Lutetium aluminum garnet (Lu3Al5O12) exhibits a band gap of about 7.0 eV. The band gap of Zr3Al2 is 0 eV, as it is metallic.